Experiment gives Ag (annealed 600-650 C, 99.9% purity, 298 K) a Vickers hardness of 26 kgf/mm².

Experiments find that TiN (Fm-3m, B1) has a Vickers hardness of 1990 kgf/mm².

Experiments find that W ((111) face, 400 g load, grown on a Pintsch wire) has a Vickers hardness of 380 kgf/mm².

Experiments find that WB (I41/amd, α, MoB type) has a Vickers hardness of 3700 kgf/mm².

Experiments find that SiO2 (normal to optical axis, 500 g load, in the basal plane) has a Vickers hardness of 1100 kgf/mm².

Experiment gives Ge50Al40Cr10 (amorphous, melt-spun ribbon) a Vickers hardness of 595 kgf/mm².

Experiment gives Fe4N (γ′, fcc, approximate, nitrided layer on iron) a Vickers hardness of 550 kgf/mm².

Experiments find that Ag (soft (annealed) state) has a Vickers hardness of 32 kgf/mm².

Experiment gives Ni3B (load 0.05 kgf, 293 K) a Vickers hardness of 1190 kgf/mm².

Experiments find that VN (Fm-3m, NaCl type, microhardness) has a Vickers hardness of 1310 kgf/mm².

Experiment gives Si3N4 (ceramic, commercial dense grade N600) a Vickers hardness of 1400 kgf/mm².

Experiment gives Pd a Vickers hardness of 38 kgf/mm².

Experiments find that FeZn13 (film, zeta, monoclinic, layer in galvanized coating) has a Vickers hardness of 185 kgf/mm².

Experiment gives Pt0.920Pd0.080 (annealed, composition converted from wt%) a Vickers hardness of 65 kgf/mm².

Experiments find that Fe62Mo20C18 (amorphous) has a Vickers hardness of 970 kgf/mm².

Experiments find that ZrC (Fm-3m, NaCl type, microhardness, 50 g load) has a Vickers hardness of 2600 kgf/mm².

Experiments find that TiC (298 K) has a Vickers hardness of 1840 kgf/mm².

Experiment gives Pt0.929Cr0.071 (2 wt% solute, solution-treated and water-quenched) a Vickers hardness of 113 kgf/mm².

Experiments find that Al2O3 (oxide of aluminum) has a Vickers hardness of 1800 kgf/mm².

Experiment gives Al2O3 (ceramic, 99.5% alumina) a Vickers hardness of 1600 kgf/mm².

Experiment gives MoB2 (film, boride layer grown by boriding the metal) a Vickers hardness of 2330 kgf/mm².

Experiment gives ZrO2 (ceramic) a Vickers hardness of 1200 kgf/mm².

Experiments find that Al0.97Cr0.03 (splat-cooled metastable solid solution, microhardness) has a Vickers hardness of 120 kgf/mm².

Experiment gives TiB2 (P6/mmm, AlB2 type, 50 g load) a Vickers hardness of 3400 kgf/mm².